Laboratory data

Experiments find that LiNbO3 (at 1064 nm, trigonal, d31, 5% Mg-doped) has a second-harmonic coefficient of 4.7 pm/V.
Experiments find that NH4H2PO4 (at 1150 nm, d36) has a second-harmonic coefficient of 0.544 pm/V.